compound	band gap (measured) [eV]
PtSb2 (thermal gap, resistivity)	0.1